Laboratory data

Measurements on La2Fe14B (16k1 site, for Fe, 298 K) yield a quadrupole splitting of 0.12 mm/s.
By experiment, one obtains for FeS2 (Pa-3, pyrite, low spin Fe(II), for Fe) a quadrupole splitting of 0.6 mm/s.
By experiment, one obtains for LiSn (2m site, for Sn, 298 K) a quadrupole splitting of 0.43 mm/s.
By experiment, one obtains for SrFe3Cr9O19 (4f2 site, paramagnetic, for Fe, 295 K) a quadrupole splitting of 0.38 mm/s.
By experiment, one obtains for Sc2Fe3Si5 (P4/mnc, 4d site, negative sign, for Fe) a quadrupole splitting of 0.37 mm/s.
Measurements on Fe6(OH)12CO3 (green rust one, GR1(CO3), Fe(II) site D2; interlayer water omitted from formula, for Fe, 78 K) yield a quadrupole splitting of 2.64 mm/s.
Measurements on BaFe11MnO19 (powder, hexaferrite, 12k site, component 2, magnetic sextet, for Fe, 300 K) yield a quadrupole splitting of 0.4 mm/s.
By experiment, one obtains for K2Ru(NO)Cl5 (for Ru) a quadrupole splitting of 0.11 mm/s.
Measurements on FePO4 (powder, Fe3+ main doublet, 91% of spectral area, for Fe, 298 K) yield a quadrupole splitting of 0.623 mm/s.
Measurements on SnF4(ClF3)2 (for Sn) yield a quadrupole splitting of 1.5 mm/s.
Measurements on PbFe0.46Nb0.46Ti0.08O3 (ceramic, perovskite, approximate value, for Fe, 298 K) yield a quadrupole splitting of 0.4 mm/s.
By experiment, one obtains for FeOOH (β (akaganéite), octahedral Fe3+, 39% component, for Fe, 298 K) a quadrupole splitting of 0.95 mm/s.
Measurements on SnSe2 (for Sn, 80 K) yield a quadrupole splitting of 0.4 mm/s.
Measurements on FeSiO3 (minor component of multiphase Ni0.50Fe0.50Si2 sample, for Fe, 298 K) yield a quadrupole splitting of 2.29 mm/s.
Measurements on ZnCr1.2Fe0.8O4 (Fd-3m, spinel, for Fe, 298 K) yield a quadrupole splitting of 0.63 mm/s.
By experiment, one obtains for Fe2F5(H2O)7 (Fe(III) site, Fe(H2O)F5, for Fe, 300 K) a quadrupole splitting of 0.59 mm/s.